{"formula": "In2S3", "source": "experimental", "melting point [°C]": 1098}
{"formula": "Rb2S5", "source": "experimental", "melting point [°C]": 225}
{"formula": "PbB4O7", "source": "experimental", "melting point [°C]": 774}
{"formula": "InAs (under 0.33 atm dissociation pressure)", "source": "experimental", "melting point [°C]": 943}
{"formula": "PoCl4 (in chlorine gas)", "source": "experimental", "melting point [°C]": 300}
{"formula": "Li", "source": "experimental", "melting point [°C]": 180.5}
{"formula": "PbS (Fm-3m, galena, rocksalt, approximate value)", "source": "experimental", "melting point [°C]": 1100}
{"formula": "Na3Hg2 (incongruent (peritectic))", "source": "experimental", "melting point [°C]": 119}
{"formula": "GaSb (zinc blende)", "source": "experimental", "melting point [°C]": 702}
{"formula": "Dy (β)", "source": "experimental", "melting point [°C]": 1412}
{"formula": "Pd0.9421Ir0.0579", "source": "experimental", "melting point [°C]": 1555}
{"formula": "As2O3 (cubic (octahedral))", "source": "experimental", "melting point [°C]": 275}
{"formula": "CaBr2(H2O)6 (hexagonal)", "source": "experimental", "melting point [°C]": 38.2}
{"formula": "NiF2 (rutile)", "source": "experimental", "melting point [°C]": 1450}
{"formula": "FeTiO3", "source": "experimental", "melting point [°C]": 1390}
{"formula": "Te (crystalline form)", "source": "experimental", "melting point [°C]": 449.8}
{"formula": "CsF", "source": "experimental", "melting point [°C]": 705}
{"formula": "ScB12 (congruent)", "source": "experimental", "melting point [°C]": 2040}
{"formula": "LaCu2", "source": "experimental", "melting point [°C]": 834}
{"formula": "Ta2Si (tetragonal)", "source": "experimental", "melting point [°C]": 2450}
{"formula": "CaHI (P4/nmm, PbFCl type)", "source": "experimental", "melting point [°C]": 685}
{"formula": "NbI5 (monoclinic)", "source": "experimental", "melting point [°C]": 327}
{"formula": "MnB (congruent)", "source": "experimental", "melting point [°C]": 1890}
{"formula": "Ta2O5 (orthorhombic)", "source": "experimental", "melting point [°C]": 1785}
{"formula": "Tl2O", "source": "experimental", "melting point [°C]": 579}
{"formula": "WC (hexagonal)", "source": "experimental", "melting point [°C]": 2776}
{"formula": "W (approximate)", "source": "experimental", "melting point [°C]": 3400}
{"formula": "W2B5 (W2B5 type, approximate)", "source": "experimental", "melting point [°C]": 2300}
{"formula": "Y3Al5O12", "source": "experimental", "melting point [°C]": 1982}
{"formula": "CuAlCl4", "source": "experimental", "melting point [°C]": 233}
{"formula": "FeCl3", "source": "experimental", "melting point [°C]": 298}
{"formula": "GaI3NH3", "source": "experimental", "melting point [°C]": 140}